Experiments find that W (continuous fibre, along its axis) has a Young's modulus of 407 GPa.
Experiment gives NbBe12 (I4/mmm, D2b, highly anisotropic compound) a Young's modulus of 220 GPa.